Reported measurements

formula, source, density [g/cm³]
"SiO2 (amorphous, vitreous silica after neutron irradiation, 5e19 nvt, 293 K)", experimental, 2.253
"TiBr4 (cubic, 298 K)", experimental, 3.37
"NaCaB5O9(H2O)8 (ulexite, specific gravity)", experimental, 2
Mn0.45Zn0.50Fe2.05O4 (298 K), experimental, 5.133
"Pd17Se15 (Pm-3m, palladseite, calculated from X-ray cell)", experimental, 8.33
Ca(OH)2 (hexagonal), experimental, 2.24
"Bi (R-3m, calculated from cell)", experimental, 9.798
TiBr4 (monoclinic), experimental, 3.33
Co(NH3)6Cl2, experimental, 1.48
Sn, experimental, 7.293
"Ca(UO2)2(PO4)2(H2O)10 (I4/mmm, autunite)", experimental, 3.15
Eu (293 K), experimental, 5.16